Reported measurements

Researchers measured Y2.7Ce0.3Fe5O12 (Ia-3d, powder, garnet, octahedral 16a site, for Fe, 298 K) and found that its hyperfine field is 492 kOe.
When FeB (saturation value from temperature dependence, for Fe) is measured, the hyperfine field is 131 kOe.